NaCl (293 K) by measurement -> elastic constant C12 12.8 GPa
CaO (Fm-3m, rock-salt, 300 K) by measurement -> elastic constant C12 61 GPa
ZnO (hexagonal, constant electric field) by measurement -> elastic constant C12 121.1 GPa
LiCl (Fm-3m, rock-salt, 298 K) by measurement -> elastic constant C12 22.8 GPa
CaF2 (Fm-3m, CaF2 type, 295.5 K) by measurement -> elastic constant C12 44.62 GPa
AgCl (cubic, 298 K) by measurement -> elastic constant C12 36.1 GPa
KBr (Fm-3m, B1, adiabatic, 298 K) by measurement -> elastic constant C12 5.2 GPa
Au (adiabatic, 298 K) by measurement -> elastic constant C12 157 GPa